Values from experiment

composition	unit cell (experimental)
GaN (dark bulk crystal)	a = 3.188 Å, c = 5.186 Å
SrHfO3 (E2_1 (perovskite type), listed as cubic)	a = 4.08 Å
AlN (P63mc, film, wurtzite, c-plane epitaxial film on sapphire, slight compressive strain)	c = 4.983 Å
SnP2O7 (cubic)	a = 7.91 Å